Reported measurements

composition	solid solubility (measured) [per cm³]
Si (for P, 1373 K)	1e+21
Ge (approximate, for Sn)	5e+20
Si (read from best-fit curve to data, for Al, 973 K)	1e+19
Si (maximum, for P, 1423 K)	1.4e+21
SiC (for Sc)	3e+17
Ge (maximum, approximate, for In)	4e+18
SiC (P63mc, 4H, for P)	1e+21
SiC (P63mc, 6H, at above 2500 C, for Sb)	8e+16
Ge (dislocation-free, for Cu, 673 K)	4.8e+12
Si (for Ag, 1663 K)	1.6e+16
GaAs (for Zn, 1273 K)	3.8e+20
Si (intrinsic Si, equilibrium with liquid phase, for Au, 1573 K)	1.6e+17